Experimental results

Q: What resistivity has been measured for Au0.96Sn0.04 (polycrystal, disordered solid solution)?
A: 14 μΩ cm.

Q: What resistivity has been measured for Fe3O4 (magnetite, electron-hopping conduction, above 118 K transition, 300 K)?
A: 7000 μΩ cm.

Q: What resistivity has been measured for C (graphite, conductivity, natural Ticonderoga graphite, in the basal plane, 298 K)?
A: 38 μΩ cm.

Task: give the experimental result for La (printed as conductivity, 273 K).
Answer: resistivity 59 μΩ cm

Q: What resistivity has been measured for TiN (cubic)?
A: 22 μΩ cm.

Q: What resistivity has been measured for Mo2C?
A: 97 μΩ cm.

Task: give the experimental result for Ta2N (bulk, 300 K).
Answer: resistivity 175 μΩ cm

Q: What resistivity has been measured for Fe (amorphous, 4.2 K)?
A: 90 μΩ cm.

Q: What resistivity has been measured for Fe82Si8B10 (amorphous)?
A: 130 μΩ cm.

Q: What resistivity has been measured for WSi2 (film, co-sputtered film, 300 K)?
A: 70 μΩ cm.

Task: give the experimental result for Al (DC conductivity, 298 K).
Answer: resistivity 2.6 μΩ cm

Task: give the experimental result for Al (99.996% pure, 293 K).
Answer: resistivity 2.7 μΩ cm